When AgBr (300 K) is measured, the thermal conductivity is 0.93 W/(m K).
Researchers measured SiC and found that its thermal conductivity is 390 W/(m K).